Measured properties

| formula | cohesive energy [kJ/mol], lab-measured |
|---|---|
| NH4Cl (solid, 298 K) | 1780 |
| Ta (standard enthalpy of atomization at 298 K, 298 K) | 787 |
| Na (sublimation energy) | 109 |
| C (enthalpy of atomisation at 298 K, 298 K) | 715 |
| Sr (standard enthalpy of atomisation, not 0 K energy) | 164 |
| Os (enthalpy of formation of monatomic gas) | 791 |
| Na (enthalpy of atomisation at 298 K, 298 K) | 107 |
| Bi (enthalpy of formation of gaseous atoms at 298 K, 298 K) | 209 |
| Sb (atomisation enthalpy at 298 K, from standard state, 298 K) | 264 |
| Sb (enthalpy of atomisation at 298.15 K, 298.15 K) | 262 |
| P (enthalpy of atomization from standard state, 298 K) | 315 |
| U (standard enthalpy of atomisation) | 533 |
| Al (enthalpy of sublimation at 25 °C, 298 K) | 326 |
| Ni (standard enthalpy of atomisation) | 431 |
| Be (enthalpy of formation of gaseous atoms at 298 K, 298 K) | 321 |
| Ga (sublimation enthalpy to monatomic gas at 298 K, 298 K) | 277 |